Experimental results

Researchers measured MnCr2O4 (Fd-3m, normal spinel) and found that its Curie temperature is 55 K.
Researchers measured YMnSi (P4/nmm, PbFCl type, sample synthesized at 1300 C and 1.0 GPa) and found that its Curie temperature is 282 K.
Researchers measured Sm3Ni7B2 (P6/mmm) and found that its Curie temperature is 35 K.
Researchers measured Fe80P13C7 (amorphous) and found that its Curie temperature is 587 K.